Laboratory data

SiC (hexagonal, 293 K) by measurement -> Young's modulus 471 GPa
SiC (polycrystal, CVD, average of commercial grades) by measurement -> Young's modulus 450 GPa
Mo (298 K) by measurement -> Young's modulus 328 GPa
Hf (P63/mmc, hcp) by measurement -> Young's modulus 143 GPa